- PrB6: Néel temperature (experimental) 7.1 K
- Y3Ni13B2: Néel temperature (experimental) 68 K
- CrAs (Pnma, MnP type, first-order transition, double helix): Néel temperature (experimental) 250 K
- Cd0.3Mn0.7Te: Néel temperature (experimental) 40 K
- Sr0.94Ir0.77O2.68 (orthorhombic perovskite): Néel temperature (experimental) 185 K
- U2Ni2In (P4/mbm, Mo2FeB2 type): Néel temperature (experimental) 15 K
- Nd0.9Y0.1MnO3 (polycrystal): Néel temperature (experimental) 83 K
- Tb2NiB10 (Pbam, metamagnetic): Néel temperature (experimental) 25 K
- HoB4 (P4/mbm): Néel temperature (experimental) 6.7 K
- NaFeAs (approximate, spin-density-wave order): Néel temperature (experimental) 40 K
- TmMnO3 (hexagonal, Mn3+ moment ordering, relatively impure sample): Néel temperature (experimental) 86 K
- NiCl2 (CdCl2 type): Néel temperature (experimental) 52.35 K
- NdRhIn5: Néel temperature (experimental) 11.6 K
- CeOs4Sb12 (Im-3, filled skutterudite, zero field; further transition to another ordered phase at 0.87 K): Néel temperature (experimental) 1.05 K
- Ho (helical to paramagnetic transition): Néel temperature (experimental) 132 K
- HoPO4: Néel temperature (experimental) 1.391 K
- CsMnCl3: Néel temperature (experimental) 69 K
- Cr (Im-3m, polycrystal, bcc): Néel temperature (experimental) 310 K
- CoBr2(H2O)2 (C2/m): Néel temperature (experimental) 9.5 K
- LuCrO3: Néel temperature (experimental) 112 K
- TbFeO3 (orthorhombic distorted perovskite, canted antiferromagnet, printed as Curie temperature): Néel temperature (experimental) 652 K
- NiPS3 (C2/m): Néel temperature (experimental) 155 K
- SmBa2Cu3O7 (ordering of Sm moments): Néel temperature (experimental) 0.6 K
- Mn3Zn0.93N: Néel temperature (experimental) 185 K